Measured properties

FeI2 (CdI2 type, for Fe) by measurement -> effective paramagnetic moment 5.88 μB
CoF2 (for Co) by measurement -> effective paramagnetic moment 4.81 μB
MnSeO3 (Pnma, orthorhombic, distorted perovskite type, for Mn) by measurement -> effective paramagnetic moment 5.9 μB
NdOs4As12 (Im-3, filled skutterudite, Curie-Weiss fit above about 60 K, for Nd) by measurement -> effective paramagnetic moment 3.66 μB